Measured properties

composition, source, thermal conductivity [W/(m K)]
"Mg2SiO4 (forsterite, 0% porosity, 673 K)", measured, 3.3